Measured properties

According to lab measurements, SmAlO3 (perovskite, at microwave frequency) has a static permittivity of 20.